Values from experiment

In the laboratory, Fe (commercially pure) shows a linear thermal expansion coefficient of 12 10⁻⁶/K. In the laboratory, BaTh(VO4)2 (monoclinic, along b, 873 K) shows a linear thermal expansion coefficient of 10.9 10⁻⁶/K. According to lab measurements, Pt0.552Rh0.448 (composition converted from wt%, 293 to 1473 K) has a linear thermal expansion coefficient of 11.4 10⁻⁶/K. According to lab measurements, Al2TiO5 (298 to 1273 K) has a linear thermal expansion coefficient of 9.53 10⁻⁶/K. In the laboratory, Ti (α (hcp), 273 to 373 K) shows a linear thermal expansion coefficient of 8.2 10⁻⁶/K. In the laboratory, Ta (1500 K) shows a linear thermal expansion coefficient of 7.8 10⁻⁶/K. According to lab measurements, InP (cubic, 1073 K) has a linear thermal expansion coefficient of 4.5 10⁻⁶/K. According to lab measurements, B4C (ceramic, hot pressed, typical value) has a linear thermal expansion coefficient of 5.6 10⁻⁶/K. In the laboratory, BN (P63/mmc, hexagonal, along a, 600 K) shows a linear thermal expansion coefficient of -1.4 10⁻⁶/K. In the laboratory, InN (P63mc, wurtzite, approximate, along c, 300 K) shows a linear thermal expansion coefficient of 2.7 10⁻⁶/K. According to lab measurements, ZnSe (cubic, temperature range uncertain) has a linear thermal expansion coefficient of 7 10⁻⁶/K. In the laboratory, CdS (in the basal plane, 600 K) shows a linear thermal expansion coefficient of 6.6 10⁻⁶/K. According to lab measurements, AlN (ceramic) has a linear thermal expansion coefficient of 5.7 10⁻⁶/K. According to lab measurements, Nb (2000 K) has a linear thermal expansion coefficient of 9.8 10⁻⁶/K. In the laboratory, GeO2 (form with six-coordinated Ge) shows a linear thermal expansion coefficient of 4.5 10⁻⁶/K. In the laboratory, Pr2Fe14B (paramagnetic, mean from Curie temperature to 1000 K) shows a linear thermal expansion coefficient of 16.2 10⁻⁶/K. In the laboratory, BaThO3 (ceramic, 298 to 1273 K) shows a linear thermal expansion coefficient of 11.09 10⁻⁶/K. In the laboratory, RuO2 (P42/mnm, rutile, in the basal plane, 923 K) shows a linear thermal expansion coefficient of 14.4 10⁻⁶/K. According to lab measurements, MnO2 (β, along a, 298 to 773 K) has a linear thermal expansion coefficient of 6.69 10⁻⁶/K. According to lab measurements, Al2O3 (along c, 300 K) has a linear thermal expansion coefficient of 6.8 10⁻⁶/K. In the laboratory, GaAs (F-43m, zincblende, 293 K) shows a linear thermal expansion coefficient of 5.74 10⁻⁶/K. According to lab measurements, Fe2(MoO4)3 (orthorhombic, macroscopic bulk value, 773 to 1073 K) has a linear thermal expansion coefficient of -13.43 10⁻⁶/K. In the laboratory, Os (along c, 773 K) shows a linear thermal expansion coefficient of 8.3 10⁻⁶/K. According to lab measurements, Li2Al2Si4O12 (β, along c, 298 to 1273 K) has a linear thermal expansion coefficient of 6.45 10⁻⁶/K. In the laboratory, U (α, 298 K) shows a linear thermal expansion coefficient of 12 10⁻⁶/K. In the laboratory, Al2TiO5 (ceramic, mean over range, likely microcracked ceramic, 300 to 1260 K) shows a linear thermal expansion coefficient of 2.3 10⁻⁶/K. In the laboratory, (ZrO2)0.97(Y2O3)0.03 (ceramic, tetragonal, 3 mol% Y2O3 TZP, hot isostatically pressed, 373 to 773 K) shows a linear thermal expansion coefficient of 10.7 10⁻⁶/K. According to lab measurements, ZnS (standard and multispectral grades, 300 K) has a linear thermal expansion coefficient of 7 10⁻⁶/K. In the laboratory, Mg (average of a and c axes, 293 K) shows a linear thermal expansion coefficient of 26 10⁻⁶/K. In the laboratory, U0.8Pu0.2O1.97 (298 to 1873 K) shows a linear thermal expansion coefficient of 11.6 10⁻⁶/K. According to lab measurements, CdS (P63mc, wurtzite) has a linear thermal expansion coefficient of 4 10⁻⁶/K. According to lab measurements, Zr (hcp, 293 to 313 K) has a linear thermal expansion coefficient of 5.9 10⁻⁶/K.